Laboratory data

formula & method & shear modulus [GPa] \\
\hline
Bi (slowly cooled) & experiment & 12.16 \\
Sr(NO3)2 (Hill average of single-crystal elastic constants, 293 K) & experiment & 11.5 \\
Mg (cast) & experiment & 16.5 \\
KMg3AlSi3O10(OH)2 (phlogopite, natural mineral, Slyudyanka) & experiment & 26.6 \\
Na0.7WO3 (cubic, Hill average of single-crystal elastic constants, 436 K) & experiment & 110.2 \\
Ag (fcc, 298 K) & experiment & 28.79 \\
Mg2SiO4 (Fd-3m, ringwoodite, aggregate average) & experiment & 119 \\
C (graphite, along c) & experiment & 4 \\
InAs (F-43m, zincblende, on (111) plane, derived from elastic constants, along in (111) plane) & experiment & 25.92 \\
ZnO (ceramic, pore-free) & experiment & 45.6 \\
Ir & experiment & 210 \\
SiO2 (amorphous, fused silica, Corning 7940) & experiment & 31 \\
W (resolved on {110}<1-11>, 1/(4 S1313) from elastic compliances, along [1-11], 298 K) & experiment & 150 \\
ZrC (298 K) & experiment & 162 \\
CsCdF3 (Pm-3m, perovskite (cubic), Hill average from single-crystal constants, 298 K) & experiment & 28.04 \\
Mg (maximum over directions, along 44.5 deg from c) & experiment & 18 \\